Zr by measurement -> Young's modulus 94 GPa